Values from experiment

Experiments find that MnFe2O4 (jacobsite, white light (3050 K source), relative to pyrite 54.5%, 298 K) has a reflectance of 18.5 %.
Experiments find that Pt (at 619.9 nm) has a reflectance of 66.4 %.
Experiment gives PbAgSbS3 (at 546 nm, freieslebenite, in air, R1 (lower) polarisation direction) a reflectance of 35.6 %.
Experiment gives SiC ((0001) face, at 589.3 nm, in air, basal plate) a reflectance of 20.2 %.
Experiments find that PtSb0.73Bi0.27 (at 580 nm, stumpflite, R1, polished section) has a reflectance of 61.2 %.
Experiment gives Bi4S3 (R-3m, at 400 nm, ikunolite, R2, polished section, natural mineral with some Se) a reflectance of 48.8 %.
Experiments find that Fe (at 9000 nm) has a reflectance of 93.8 %.
Experiments find that Au (Fm-3m, at 540 nm, cubic close-packed) has a reflectance of 63.4 %.
Experiment gives PbS (galena) a reflectance of 43.2 %.
Experiments find that Co0.54Al0.46 (Pm-3m, at 290 nm, CsCl structure, polished and annealed, hemispherical collection, 298 K) has a reflectance of 34.8 %.
Experiment gives CuFeSe2 (Pm-3m, at 640 nm, eskebornite, R1, minimum polarisation) a reflectance of 31.9 %.
Experiments find that Cu2SnS3 (at 440 nm, mohite) has a reflectance of 24.6 %.
Experiments find that C (P63/mmc, at 650 nm, graphite, along c) has a reflectance of 7 %.
Experiment gives MoS2 (P63/mmc, 2H molybdenite, visible, along c) a reflectance of 18 %.
Experiment gives Ni (at 2000 nm) a reflectance of 84.4 %.
Experiments find that C (at 10600 nm, graphite, listed for 9-11 um band) has a reflectance of 59 %.